{"formula": "H2O (ice VIII, quenched, metastable at 1 atm, 98 K)", "source": "measured", "density [g/cm³]": 1.5}
{"formula": "Sm (α, 293 K)", "source": "measured", "density [g/cm³]": 7.5}
{"formula": "UN2 (face-centred cubic)", "source": "measured", "density [g/cm³]": 12}
{"formula": "W18O49 (γ, theoretical (fully dense) density)", "source": "measured", "density [g/cm³]": 7.8}
{"formula": "KAl3Si3O10(OH)2 (muscovite)", "source": "measured", "density [g/cm³]": 2.8}
{"formula": "PbO (tetragonal, phase obtained by shock compression)", "source": "measured", "density [g/cm³]": 9.4}
{"formula": "Co3S4 (linnaeite, cubic)", "source": "measured", "density [g/cm³]": 4.9}
{"formula": "YAlO3 (orthorhombic perovskite)", "source": "measured", "density [g/cm³]": 5.3}